Reported measurements

- TcO2 (298 K): formation enthalpy (experimental) -434.3 kJ/mol
- TlCl3(H2O)2: formation enthalpy (experimental) -954 kJ/mol
- XeF4 (monoclinic): formation enthalpy (experimental) -251 kJ/mol
- ScCl3 (trigonal): formation enthalpy (experimental) -941 kJ/mol
- Ca5(PO4)3OH (hydroxyapatite, 298 K): formation enthalpy (experimental) -6721.6 kJ/mol
- Sr(ClO4)2 (298 K): formation enthalpy (experimental) -762.69 kJ/mol
- CaAl4O7 (298 K): formation enthalpy (experimental) -3999.1 kJ/mol
- CdCl2(H2O)2.5 (per CdCl2 unit, 298 K): formation enthalpy (experimental) -1132 kJ/mol
- Na2HPO4(H2O)7 (298.15 K): formation enthalpy (experimental) -3820 kJ/mol
- Yb2O3 (298 K): formation enthalpy (experimental) -1816 kJ/mol
- CsIO3 (cubic): formation enthalpy (experimental) -547 kJ/mol
- SiO2 (alpha quartz, 298.15 K): formation enthalpy (experimental) -910.7 kJ/mol
- NaIO4 (298 K): formation enthalpy (experimental) -429.28 kJ/mol
- CaH2 (298 K): formation enthalpy (experimental) -182 kJ/mol
- NiAs (298.15 K): formation enthalpy (experimental) -73.3 kJ/mol
- TaB2 (298 K): formation enthalpy (experimental) -209.3 kJ/mol